Measured properties

compound	elastic constant C12 (measured) [GPa]
Pb (Fm-3m, fcc, adiabatic, approximate, 298 K)	40.7
NH4Cl (cubic, 290 K)	8.66
Ca(OH)2 (P-3m1, portlandite)	32
Cu2O (cuprite, 293 K)	108.6
ZnO (P63mc, wurtzite, 298 K)	117
Si (Fd-3m, diamond, high purity, 150 ohm cm, 77 K)	65
InSb (adiabatic, 298 K)	36.5
Li (175 K)	11.25
Cu (298 K)	121.5
ZrC (Fm-3m, rock salt)	99
NaBr (Fm-3m, rock-salt, 293 K)	9.7
NaCl	12.7